Reported measurements

Pd4Cu3Zn (at 546 nm, bortnikovite, tetragonal, natural mineral with minor Pt and Fe) | experimental | reflectance 62 %
Pd2As (P2/m, at 640 nm, palladoarsenide, R2, polished section) | experimental | reflectance 58 %
Pb2Ag3Sb3S8 (at 600 nm, diaphorite) | experimental | reflectance 38 %
CoFe (at 510 nm, wairauite) | experimental | reflectance 54 %
Hf (at 1500 nm, polished, rms roughness 0.19 um, 298 K) | experimental | reflectance 59 %
NiTeSe (P-3m1, at 640 nm, kitkaite, R2, higher of the anisotropic pair) | experimental | reflectance 63 %
CuTe (Pmmn, at 640 nm, vulcanite, R1, lower-reflectance polarisation) | experimental | reflectance 11 %
NiAs2 (Pbca, at 400 nm, pararammelsbergite, R1 of anisotropic section) | experimental | reflectance 59 %